Measured properties

composition, source, formation enthalpy [kJ/mol]
"Mg0.17UO2.95 (α, 298.15 K)", measured, -1291.4
Na2MoO4 (298 K), measured, -1465
ZrF4 (298 K), measured, -1911
CaCl2(H2O)2, measured, -1389
PbBr2 (orthorhombic), measured, -278
AgTl3Te2 (298 K), measured, -149.1
"NH4Cl (solid, 298 K)", measured, -314.8
BaU2O7 (298.15 K), measured, -3237.2
"HgS (black, 298 K)", measured, -54
"Sb4O6 (cubic, 298 K)", measured, -1440
KCN (298 K), measured, -113
"TiNi3 (P63/mmc, D024)", measured, -140
NH4I (298 K), measured, -201
"BaI2(H2O)2 (C2/c, 298 K)", measured, -1218
"Na2O2 (hexagonal, 298 K)", measured, -510
"SiC (P63mc, 6H, 298 K)", measured, -71.902
"ZnS (P63mc, wurtzite, 298 K)", measured, -192.63
"NH4NO3 (III, 291 K)", measured, -364
Cu3Zn (298 K), measured, -30.1
CsH, measured, -49.91
"Be3Al2Si6O18 (beryl, 298 K)", measured, -9007
"FeBr2 (P-3m1, C6, 298.15 K)", measured, -248.9
HgI2 (red), measured, -105.44
La2O3 (298 K), measured, -1793.7
"Mg5Al2Si3O10(OH)8 (clinochlore, derived from phase equilibrium experiments, 298 K)", measured, -8929.2
"LaF3 (hexagonal, 298 K)", measured, -1700
"VC (cubic, 298 K)", measured, -100.8
Ni(OH)2, measured, -530
Cr5Si3 (298 K), measured, -223.01
"PbO (red, 298 K)", measured, -218.4
"UO3(H2O)0.9 (α, 298.15 K)", measured, -1506.3
"SiO2 (amorphous, silica glass, 298.15 K)", measured, -903.2